Measured properties

Researchers measured NH4I3 (shorter bond of asymmetric triiodide, for I-I, 293 K) and found that its bond length is 2.8 Å.
When N2H4 (solid, for N-N) is measured, the bond length is 1.5 Å.
Researchers measured MgO (for Mg-O, 293 K) and found that its bond length is 2.1 Å.
When Cu3TiO4 (linearly coordinated Cu+, for Cu-O) is measured, the bond length is 1.8 Å.
When Cs11O3 (three-oxygen-coordinated atoms within Cs11O3 cluster, for Cs-Cs) is measured, the bond length is 3.7 Å.
When Ga (β (metastable), for Ga-Ga) is measured, the bond length is 2.7 Å.
Researchers measured CuI (F-43m, zincblende, for Cu-I) and found that its bond length is 2.6 Å.
Researchers measured NiCl2(H2O)2 (for Ni-Cl) and found that its bond length is 2.4 Å.
Researchers measured NH4CuCl3 (P21/c, shortest of several Cu-Cl distances, for Cu-Cl) and found that its bond length is 2.2 Å.
Researchers measured Cu3AsS4 (enargite, Cu(2) site, three bonds, for Cu-S) and found that its bond length is 2.3 Å.
Researchers measured Ti (P63/mmc, α, close packed hexagonal, for Ti-Ti, 293 K) and found that its bond length is 2.9 Å.
Researchers measured K (Im-3m, bcc, for K-K) and found that its bond length is 4.5 Å.